Values from experiment

- Ta5Si3 (β, Cr5Si3 type (T1)): unit cell (experimental) a = 9.88 Å, c = 5.06 Å
- La0.9Sr0.1CrO3 (powder, orthorhombic perovskite, rhombohedral phase also present): unit cell (experimental) a = 5.504 Å, b = 5.471 Å, c = 7.747 Å